In the laboratory, Sr1.85Nd0.15FeMoO6 (I4/m, polycrystal, tetragonal double perovskite) shows a Curie temperature of 428 K.

In the laboratory, K5V3F14 (P4/mnc, chiolite type) shows a Curie temperature of 18 K.